Laboratory data

compound, source, unit cell
Mo2C (fcc modification), measured, a = 4.15 Å
Pb9Sb8S21 (semseyite), measured, "a = 13.603 Å, b = 11.936 Å, c = 24.435 Å"
Na4Sn4(NH3)11.5, measured, "a = 13.1 Å, b = 31.393 Å, c = 12.367 Å"
"K3Mn(CN)6 (MDO2 monoclinic, crystals show stacking disorder)", measured, "a = 7.087 Å, b = 10.502 Å, c = 8.436 Å"
"Mn2O3 (Ia-3, bixbyite, mineral, cubic form stabilised by trace Fe)", measured, a = 9.42 Å
"TiOF (P42/mnm, rutile)", measured, "a = 4.651 Å, c = 3.013 Å"
Na2Mn(NH2)4 (monoclinic), measured, "a = 6.25 Å, b = 14.52 Å, c = 7.17 Å"
"Li8CeO6 (R-3, Li8SnO6 type)", measured, "a = 5.643 Å, c = 16.027 Å"
"GdB6 (Pm-3m, CaB6 type)", measured, a = 4.108 Å
"CrFe (P42/mnm, σ)", measured, c = 4.544 Å
Ce (cubic), measured, a = 5.15 Å
TeI4, measured, "a = 13.54 Å, b = 16.73 Å, c = 14.48 Å"